Laboratory data

[lab-measured] Hg3I2Te2 (powder): density = 7.1 g/cm³
[lab-measured] NH4Cl (Pm-3m, α, CsI type, 293 K): density = 1.5 g/cm³